Values from experiment

- Mn72.9Ge24.3N2.8 (hexagonal): unit cell (experimental) a = 5.6 Å, c = 4.52 Å
- AsI3 (P3212, high-temperature, hexagonal): unit cell (experimental) a = 7.2 Å, c = 21.47 Å
- HfP2O7 (K6_1 type): unit cell (experimental) a = 8.2 Å
- (La0.925Ba0.075)2CuO4 (orthorhombic): unit cell (experimental) a = 3.786 Å
- CaSO4 (P6222, powder, γ (soluble anhydrite)): unit cell (experimental) a = 6.969 Å, c = 6.303 Å
- CeO2 (Fm-3m, fluorite): unit cell (experimental) a = 5.411 Å
- Co2VO4 (Fd-3m, cubic spinel, 298 K): unit cell (experimental) a = 8.379 Å
- Li1.091Mn0.424Ni0.242Co0.242O2 (R-3m, powder, layered alpha-NaFeO2 type, average hexagonal cell, Li2MnO3-type ordering present): unit cell (experimental) a = 2.851 Å, c = 14.22 Å
- KBr (rock salt): unit cell (experimental) a = 6.59 Å
- Li3NbSe3: unit cell (experimental) b = 3.48 Å, c = 17 Å
- Li14Zn(GeO4)4 (LISICON): unit cell (experimental) a = 10.828 Å, b = 6.251 Å, c = 5.14 Å
- Ru2P (powder, C23): unit cell (experimental) a = 5.902 Å, b = 3.859 Å, c = 6.896 Å